compound & method & unit cell \\
\hline
HgSb4S8 (livingstonite) & experiment & b = 4 Å \\
Ag8SiS6 (orthorhombic) & experiment & b = 7.452 Å \\